Values from experiment

compound	unit cell (lab-measured)
H2O (Pn-3m, ice VII, 110 K)	a = 3.41 Å
Ca3SiO5 (alite T2)	a = 11.742 Å, b = 14.279 Å, c = 13.773 Å
Th2Fe17 (monoclinic)	a = 9.68 Å, b = 8.56 Å, c = 6.46 Å
Mn2Ti4O (Fd-3m, Fe3W3C type (eta-carbide))	a = 11.28 Å
LaFeO3 (perovskite, cubic or pseudocubic cell)	a = 3.92 Å
HoAlO3 (P63/mmc, (1,0)-type)	a = 3.67 Å, c = 10.51 Å
BaMg2Pb2 (P4/nmm, CaBe2Ge2 type)	a = 5 Å, c = 12.11 Å
Fe(NH3)6(BF4)2 (J1_1 (K2PtCl6 type))	a = 11.36 Å
CsCl (Fm-3m, halite type, high-temperature phase)	a = 7.02 Å
Na3As (hexagonal)	a = 5.098 Å, c = 9 Å
KCd(NO2)3 (perovskite)	a = 5.33 Å
BaTiO3 (Pm-3m, cubic perovskite)	a = 3.996 Å